Measured properties

- Y3Fe5O12 (garnet, 2 K): saturation moment per atom (experimental) 0.2508 μB
- NiFe2O4 (Fd-3m, spinel, slowly cooled, 0 K): saturation moment per atom (experimental) 0.327 μB
- Ni0.9573Mo0.0427 (extrapolated to 0 K, 0 K): saturation moment per atom (experimental) 0.37 μB
- Pr2Co5Fe12 (293 K): saturation moment per atom (experimental) 1.72 μB
- Fe (crystalline, approximate value): saturation moment per atom (experimental) 2.2 μB
- GdCo2 (Fd-3m, C15): saturation moment per atom (experimental) 1.65 μB
- Ni (0 K): saturation moment per atom (experimental) 0.62 μB
- UIr (PbBi type, monoclinic, along [10-1]): saturation moment per atom (experimental) 0.25 μB
- Dy (P63/mmc, hcp, 0 K): saturation moment per atom (experimental) 10 μB
- Cu2MnAl: saturation moment per atom (experimental) 1 μB
- La0.7Sr0.3MnO3: saturation moment per atom (experimental) 0.72 μB
- Ba3Co2Fe24O41 (P63/mmc, Z-type hexaferrite, 0 K): saturation moment per atom (experimental) 0.446 μB
- YFe10V2 (I4/mmm, ThMn12 type, 4.2 K): saturation moment per atom (experimental) 1.242 μB
- Fe2B (I4/mcm, CuAl2 type): saturation moment per atom (experimental) 1.27 μB
- Fe (film, 3.4 monolayer film on Cu(100), spin plus orbital moment): saturation moment per atom (experimental) 2.98 μB
- Mn5Ge3C0.6 (film, 15 nm epitaxial film on Ge(111)): saturation moment per atom (experimental) 1.1 μB
- SrRuO3 (film, compressively strained on (001) LSAT, approximate): saturation moment per atom (experimental) 0.4 μB
- Pr2Co14Cr3 (77 K): saturation moment per atom (experimental) 0.826 μB
- Y2Co14BH2.3 (at 2 T, 4.2 K): saturation moment per atom (experimental) 1.02 μB
- Co (hcp): saturation moment per atom (experimental) 1.7 μB
- Mg1.4Fe1.4Sb0.2O4 (Fd-3m, polycrystal, spinel): saturation moment per atom (experimental) 0.219 μB
- CrO2 (tetragonal, low temperature): saturation moment per atom (experimental) 0.667 μB